composition & method & bond length [Å] \\
\hline
Xe (solid, for Xe-Xe) & experiment & 4.4 \\